It takes about 7.0 eV to lift an electron across the band gap of zinc fluoride.

PbVO2(SeO3)F (E_g = 2.69 eV) is a semiconductor.